Values from experiment

composition	electronic permittivity (experimental)
KCl	2.16
AlP (cubic)	7.6
RbI (squared refractive index extrapolated from visible to infinite wavelength)	2.58
SiC (P63mc, 6H, along c)	6.68
AgGaTe2 (in the basal plane, 300 K)	11.86
CuCl (zincblende)	3.7
InN (film)	5.8
InSe (hexagonal, along c)	4.9
Al0.15Ga0.85N (film, hexagonal, epitaxial on c-sapphire, in the basal plane)	4.98
Ga2O3	3.61
MgO (300 K)	2.944
Sb2Te3 (in the basal plane, 300 K)	51
Cr2O3 (square of refractive index)	6.5
SrSe (Fm-3m, rock-salt)	4.9
KI (table mostly at 300 K)	2.7
ZrO2 (cubic)	4.8
ZnO (hexagonal, along c)	3.78
CaSe (Fm-3m, rock-salt)	5.1
MgO (square of refractive index)	2.95
NaCl (square of visible refractive index)	2.25
CdSnAs2 (I-42d, chalcopyrite)	13.7
LiBr (Fm-3m, rocksalt, long-wavelength electronic)	3
AgBr (298 K)	4.7
AgBr	4.68